Experimental results

As measured, HgO (yellow, 298 K) is found to have a formation enthalpy of -90 kJ/mol.
As measured, GaSb (298 K) is found to have a formation enthalpy of -38 kJ/mol.
ZnI2 (tetragonal) was studied experimentally, and its formation enthalpy equals -212 kJ/mol.
BaS (Fm-3m, NaCl type, 298 K) was studied experimentally, and its formation enthalpy equals -444 kJ/mol.